Laboratory data

Researchers measured Sn (film, 1 micron thick film) and found that its superconducting temperature is 3.87 K.

Researchers measured Er0.4Ho0.6Rh4B4 (polycrystal, upper transition of reentrant superconductor) and found that its superconducting temperature is 6.7 K.

When La1.84Sr0.16CuO4 (tetragonal T-phase, maximum reported Tc) is measured, the superconducting temperature is 38 K.

Researchers measured C8KTl1.5 (stage 2 graphite intercalation compound) and found that its superconducting temperature is 1.3 K.

When Bi2Sr2Ca2Cu3O10 (orthorhombic, unspecified oxygen excess delta) is measured, the superconducting temperature is 115 K.

When Ba2Ca2Cu5O10 (Cu-2223, highest reported, optimized doping, nominal oxygen content) is measured, the superconducting temperature is 67 K.

When Co0.3Ni0.4Rh0.3Zr2 (I4/mcm, CuAl2 type) is measured, the superconducting temperature is 4.3 K.

Researchers measured V3Al (Pm-3n, A15) and found that its superconducting temperature is 9.6 K.

Researchers measured KC3 (intercalated under pressure) and found that its superconducting temperature is 3 K.

Researchers measured Rb3C60 (powder, onset) and found that its superconducting temperature is 27 K.

Researchers measured YBa2Cu3O7 (film, zero resistance, plasma-sprayed thick polycrystalline coating, oxygen deficiency about 0.1) and found that its superconducting temperature is 90.5 K.

When SmFeAsO0.8F0.2 (polycrystal, fluorine content as listed, sintered at 1160 C) is measured, the superconducting temperature is 54 K.

Researchers measured KFe2As2 and found that its superconducting temperature is 3.8 K.

When Ba0.75K0.25Fe2As2 is measured, the superconducting temperature is 26 K.

When PrOs4Sb12 (sample 1, broad single jump) is measured, the superconducting temperature is 1.81 K.

When Eu(Fe0.89Co0.11)2As2 (onset of resistivity drop, approximate; resistivity reentrant near 17 K) is measured, the superconducting temperature is 21 K.